Tl (Im-3m, bcc) was studied experimentally, and its melting point equals 576.2 K.

As measured, MgBr2 is found to have a melting point of 987 K.